## KIO4 (288 K)
Lab-measured results
density: 3620 kg/m³

## MnF2 (tetragonal, 298 K)
Lab-measured results
density: 3980 kg/m³

## NaPO3
Lab-measured results
density: 2470 kg/m³

## Zr0.78Y0.38Pr0.06O2.22 (Fm-3m, cubic fluorite)
Lab-measured results
density: 5630 kg/m³

## Bi8TiO14 (I23)
Lab-measured results
density: 8930 kg/m³

## Cu (cast, approximate, 293 K)
Lab-measured results
density: 8900 kg/m³

## Cr (1000 K)
Lab-measured results
density: 7000 kg/m³

## Ag (99.9% purity, 293 K)
Lab-measured results
density: 10500 kg/m³

## NdAlO3 (R-3c)
Lab-measured results
density: 7030 kg/m³

## TaB2 (hexagonal)
Lab-measured results
density: 12600 kg/m³

## NH4NO3 (Pm-3m, G0_8 cubic, phase stable above 125.2 C)
Lab-measured results
density: 1550 kg/m³

## Fe (1000 K)
Lab-measured results
density: 7650 kg/m³

## Y (polycrystal, 800 K)
Lab-measured results
density: 4390 kg/m³

## Mn (600 K)
Lab-measured results
density: 7250 kg/m³

## U (high purity, 298 K)
Lab-measured results
density: 19000 kg/m³

## AlOOH (Cmcm, boehmite, γ, 298 K)
Lab-measured results
density: 3020 kg/m³